Laboratory data

## Ca3Li0.275Nb1.775Ga2.95O12 (Ia-3d, garnet)
Experimental results
unit cell: a = 12.54 Å

## LiAlSi2O6 (α-spodumene)
Experimental results
unit cell: a = 9.45 Å, b = 8.39 Å, c = 5.215 Å

## Sr(Co0.33Ta0.67)O3 (hexagonal ordered perovskite, Ba(Sr0.33Ta0.67)O3 structure)
Experimental results
unit cell: a = 5.63 Å, c = 6.937 Å

## FePd (P4/mmm, L10)
Experimental results
unit cell: a = 3.86 Å, c = 3.73 Å

## Ca5(PO4)3(OH) (P63/m, powder, hydroxyapatite, precipitated, calcined at 700 C)
Experimental results
unit cell: a = 9.416 Å, c = 6.88 Å

## Ba2In2O5 (ceramic, brownmillerite, orthorhombic, 298 K)
Experimental results
unit cell: a = 6.08 Å, b = 16.8 Å, c = 5.89 Å

## CaFe2As2 (tetragonal)
Experimental results
unit cell: c = 11.758 Å

## MnS2 (Pa-3, hauerite, pyrite type)
Experimental results
unit cell: a = 6.09 Å

## (Ni0.852Co0.148)3(Al0.783Ti0.129Nb0.088) (γ′, coherent precipitate in nickel superalloy, before long-term aging)
Experimental results
unit cell: a = 3.593 Å

## Ni(UO2)2(AsO4)2(H2O)8 (metarauchite, triclinic)
Experimental results
unit cell: a = 7.194 Å, b = 9.713 Å, c = 13.202 Å

## CaFe2O4
Experimental results
unit cell: a = 9.16 Å

## MgO (0 K)
Experimental results
unit cell: a = 4.19 Å

## YBa2Cu3O6.66 (powder, orthorhombic)
Experimental results
unit cell: a = 3.831 Å, b = 3.88 Å, c = 11.714 Å

## ThS2 (powder, PbCl2 type)
Experimental results
unit cell: a = 4.268 Å

## Sm4Bi2Te (I-43d, anti-Th3P4 type)
Experimental results
unit cell: a = 9.899 Å

## ZrC (before irradiation)
Experimental results
unit cell: a = 4.692 Å

## Rh(NH3)5Cl3
Experimental results
unit cell: c = 6.751 Å

## La1.88Al20.78O34 (β-Al2O3)
Experimental results
unit cell: a = 5.556 Å, c = 22.03 Å

## V2O4 (monoclinic)
Experimental results
unit cell: a = 5.75 Å, b = 4.54 Å, c = 5.38 Å

## Zn (film, in cold-sprayed Cu-Zn coating, 270 C air)
Experimental results
unit cell: a = 2.667 Å, c = 4.953 Å

## TiO2 (I41/amd, film, anatase, on TiN deposited at 380 C)
Experimental results
unit cell: a = 3.774 Å, c = 9.453 Å

## Mg12Pr (β, tetragonal, precipitate in aged Mg alloy)
Experimental results
unit cell: a = 10.34 Å, c = 5.98 Å

## Na4SnBe2Si6O16(OH)4 (sorensenite)
Experimental results
unit cell: a = 18.58 Å, b = 7.45 Å, c = 12.05 Å

## MgCO3 (R-3c, G0_1 type)
Experimental results
unit cell: a = 4.6 Å, c = 14.91 Å